Laboratory data

Ni2SiO4 (Fd-3m, powder, spinel) by measurement -> unit cell a = 8.04 Å
PbTiO3 (film, solution-deposited film on platinized Si) by measurement -> unit cell a = 3.93 Å
TiO2 (α-PbO2 type, orthorhombic) by measurement -> unit cell a = 4.55 Å, b = 5.47 Å, c = 4.9 Å
BaAl9.2O14.8 by measurement -> unit cell a = 5.6 Å
ZnSnAs2 (I-42d, chalcopyrite) by measurement -> unit cell a = 5.85 Å, c = 11.71 Å
Fe0.9144N0.0856 (α'', tetragonal, single-phase ordered solid solution, stress-free) by measurement -> unit cell a = 5.69 Å, c = 6.18 Å
La (Fm-3m, β (A1, fcc), high-temperature phase) by measurement -> unit cell a = 5.3 Å
Ti (hcp) by measurement -> unit cell a = 2.95 Å, c = 4.68 Å